By experiment, one obtains for LiCl (measured at about half the Debye temperature) a Debye temperature of 422 K.